{"formula": "Al2O3 (R-3c, corundum (ruby), ruby, about 0.05% Cr; 60-deg orientation, 293 to 323 K)", "source": "measured", "linear thermal expansion coefficient [10⁻⁶/K]": 5.8}
{"formula": "LaCoO3 (perovskite, average value, approximate)", "source": "measured", "linear thermal expansion coefficient [10⁻⁶/K]": 20}
{"formula": "Al2O3 (ceramic, 99% purity ceramic, 293 to 423 K)", "source": "measured", "linear thermal expansion coefficient [10⁻⁶/K]": 5.5}
{"formula": "Te (P3121, A8, mean value of anisotropic coefficient)", "source": "measured", "linear thermal expansion coefficient [10⁻⁶/K]": 16.8}
{"formula": "Si3N4 (ceramic, hot pressed, negligible porosity, 255 to 1672 K)", "source": "measured", "linear thermal expansion coefficient [10⁻⁶/K]": 3.6}
{"formula": "Dy (α (hcp), 297 K)", "source": "measured", "linear thermal expansion coefficient [10⁻⁶/K]": 9.9}
{"formula": "Mo3Si (Pm-3n, A15, 298 to 1273 K)", "source": "measured", "linear thermal expansion coefficient [10⁻⁶/K]": 6.98}
{"formula": "CaFeSn(PO4)3 (polycrystal, NZP type, bulk sample, 298 to 1073 K)", "source": "measured", "linear thermal expansion coefficient [10⁻⁶/K]": 2.48}
{"formula": "CuInSe2 (along a)", "source": "measured", "linear thermal expansion coefficient [10⁻⁶/K]": 11.4}
{"formula": "C (graphite, in the basal plane, 1273 to 2073 K)", "source": "measured", "linear thermal expansion coefficient [10⁻⁶/K]": 0.95}
{"formula": "Pd (500 K)", "source": "measured", "linear thermal expansion coefficient [10⁻⁶/K]": 13}
{"formula": "CdS (P63mc, wurtzite, along c)", "source": "measured", "linear thermal expansion coefficient [10⁻⁶/K]": 3.4}
{"formula": "CoO (mean)", "source": "measured", "linear thermal expansion coefficient [10⁻⁶/K]": 15}
{"formula": "Se (amorphous, 293 K)", "source": "measured", "linear thermal expansion coefficient [10⁻⁶/K]": 51}
{"formula": "Zr (α (hcp), 273 to 373 K)", "source": "measured", "linear thermal expansion coefficient [10⁻⁶/K]": 6.3}
{"formula": "La0.8Sr0.2MnO3 (oxygen-nonstoichiometric (3-δ), may include chemical expansion, 303 to 1273 K)", "source": "measured", "linear thermal expansion coefficient [10⁻⁶/K]": 11.8}